Values from experiment

[lab-measured] Sn (isotropic): Young's modulus = 49.9 GPa